compound	Curie temperature (measured) [°C]
YCo5 (P6/mmm, CaCu5 type)	704
(NiO)0.176(ZnO)0.323(Fe2O3)0.501 (ceramic, high-density sintered)	125
Fe (purified iron, 99.95% Fe)	770
Fe0.975Si0.025	760
Fe2O3 (inverse spinel)	590
Y2Co17	940
MgFe2O4 (spinel, quenched from 900 C, partly disordered cations)	300
Ni (99.90% purity)	358
Fe0.937Si0.063	738
Fe (approximate, rounded value)	800
Co	1120
Fe0.513Co0.487 (50 wt% Co, approximate composition)	950
Fe60Nd24Al16 (Al-stabilised non-cubic platelet phase in sintered Fe-Nd-B magnet, analysed composition)	190
Fe3O4 (magnetite)	566
Mn0.35Co0.20Al0.45 (Pm-3m, kappa phase (CsCl type))	161
Mn0.40Fe0.15Al0.45 (Pm-3m, kappa phase (CsCl type))	30
(MnO)32(ZnO)17(Fe2O3)51 (ceramic)	185
MnSb (P63/mmc, NiAs type)	283
Co0.9017Ti0.0983 (α)	842
MgFe2O4 (Fd-3m, spinel, quenched from 850 C)	325
Fe77Y15B8 (amorphous, melt-spun)	86
Ni0.8Zn0.2Fe2O4 (spinel)	460